Reported measurements

Task: give the experimental result for (NPBr2)3 (Pnma, middle principal value).
Answer: refractive index 1.742

Task: give the experimental result for SiO2 (amorphous, vitreous silica, visible).
Answer: refractive index 1.46

Task: give the experimental result for Mn2Y(AsO4)(OH)4 (at 589 nm, retzian, least principal value).
Answer: refractive index 1.777

Q: What refractive index has been measured for As2S3 (at 589 nm, least principal value)?
A: 2.4.

Q: What refractive index has been measured for Ca6Al2(SO4)3(OH)12(H2O)26 (at 589 nm, ettringite, natural mineral, along c)?
A: 1.4618.

Task: give the experimental result for Mg(UO2)2(PO4)2(H2O)8 (at 589 nm, meta-saléeite, natural mineral, biaxial, least principal value).
Answer: refractive index 1.559

Task: give the experimental result for Ca5(AsO3OH)2(AsO4)2(H2O)9 (P-1, at 589 nm, ferrarisite, greatest principal value).
Answer: refractive index 1.585

Q: What refractive index has been measured for Ca2Mg2Fe4Al4Si2O20 (at 589 nm, dorrite, natural sample, Mg-poor and Fe-rich versus ideal, middle principal value)?
A: 1.84.

Q: What refractive index has been measured for TeO2 (at 632.8 nm, paratellurite, in the basal plane, 298 K)?
A: 2.2585.

Task: give the experimental result for MgF2 (polycrystal, at 2153 nm).
Answer: refractive index 1.3708

Task: give the experimental result for MgAl2O4 (Fd-3m, at 589 nm, spinel, natural, blue).
Answer: refractive index 1.72

Task: give the experimental result for Li2K3(NbO3)5 (at 589 nm, least principal value).
Answer: refractive index 2.1755

Q: What refractive index has been measured for KNO3 (rhombic, middle principal value)?
A: 1.5056.

Task: give the experimental result for ZnSe (polycrystal, at 4250 nm, hot-pressed).
Answer: refractive index 2.433

Q: What refractive index has been measured for NaB3O5 (at 589 nm, middle principal value)?
A: 1.53.

Task: give the experimental result for BaTiO3 (tetragonal (point group 4mm), in the basal plane).
Answer: refractive index 2.437

Task: give the experimental result for NaAlSi2O6(H2O) (at 589 nm, analcite, mean index, weakly birefringent large crystals).
Answer: refractive index 1.487

Task: give the experimental result for SiO2 (at 589 nm, α-tridymite, least principal value).
Answer: refractive index 1.469

Task: give the experimental result for VF3 (at 589 nm, middle principal value).
Answer: refractive index 1.536

Q: What refractive index has been measured for Th0.07Y1.86O2.93 (ceramic, at 589 nm, Y2O3 with 7 mol% ThO2)?
A: 1.91.

Q: What refractive index has been measured for SnO2 (P42/mnm, at 800 nm, rutile, approximate value, in the basal plane)?
A: 1.97.

Task: give the experimental result for GeS2 (amorphous, film, at 1550 nm, after light exposure).
Answer: refractive index 2.03

Q: What refractive index has been measured for SiO2 (at 434.047 nm, quartz, absolute index (relative to vacuum), along c, 228 K)?
A: 1.5633.

Q: What refractive index has been measured for TiO2 (P42/mnm, powder, rutile, pigment, mean index)?
A: 2.76.